{"formula": "Bi2Sr2CaCu2O8 (Bi-2212, oxygen content nominal)", "source": "measured", "superconducting temperature [K]": 90}
{"formula": "LaRhSi2 (CeNiSi2 type, oC16)", "source": "measured", "superconducting temperature [K]": 3.42}
{"formula": "HgBa2CuO4", "source": "measured", "superconducting temperature [K]": 98}
{"formula": "Bi2Sr2CaCu2O8 (orthorhombic, unspecified oxygen excess delta)", "source": "measured", "superconducting temperature [K]": 75}
{"formula": "Ir0.28W0.72 (P42/mnm, CrFe type (tP30))", "source": "measured", "superconducting temperature [K]": 4.46}
{"formula": "Rb2CsC60", "source": "measured", "superconducting temperature [K]": 31}
{"formula": "YBa2Cu3O7 (film, orthorhombic, polycrystalline film on bare Si, coevaporated at 540 C with plasma excited oxygen, depressed relative to bulk)", "source": "measured", "superconducting temperature [K]": 68}
{"formula": "UBe13 (approximate value)", "source": "measured", "superconducting temperature [K]": 0.7}
{"formula": "La (Fm-3m, fcc, fcc retained after 20 kbar treatment)", "source": "measured", "superconducting temperature [K]": 5.95}
{"formula": "HoMo6S8 (zero field, reentrant, upper transition)", "source": "measured", "superconducting temperature [K]": 1.3}
{"formula": "Bi2Sr2CaCu2O8 (ceramic, Bi2212, onset, hot-deformed at 875 C, not annealed)", "source": "measured", "superconducting temperature [K]": 95}
{"formula": "Tl2Ba2CaCu2O8 (2212, tetragonal, zero resistance, oxygen content 8+x)", "source": "measured", "superconducting temperature [K]": 108}
{"formula": "YBa2Cu3O7 (ceramic, oxygen content 6+delta)", "source": "measured", "superconducting temperature [K]": 90}
{"formula": "B4Rh4Th (B4CeCo4 type (tP18))", "source": "measured", "superconducting temperature [K]": 4.3}
{"formula": "La1.85Sr0.15Cu0.98Zn0.02O4 (powder)", "source": "measured", "superconducting temperature [K]": 17.5}
{"formula": "Mo0.3Tc0.7", "source": "measured", "superconducting temperature [K]": 12}